Values from experiment

Experiment gives Sm2SrAl2O7 (powder, 3d5/2, for Sr) a core-level binding energy of 134.06 eV.